Values from experiment

[experimental] C (P63/mmc, at 420 nm, graphite, minimum): reflectance = 8 %
[experimental] AgCuS (Cmcm, at 580 nm, stromeyerite, R2, polished section): reflectance = 30 %
[experimental] HgS (at 580 nm, cinnabar, R1, lower of two polarisations): reflectance = 28 %
[experimental] CuFe2S3 (Pnma, at 400 nm, cubanite, R1, polished section): reflectance = 21 %